formula & method & elastic constant C15 [GPa] \\
\hline
SiO2 (coesite, 298 K) & experiment & -36 \\